Experimental results

[experimental] TlCrTe2 (powder): magnetic order = antiferromagnetic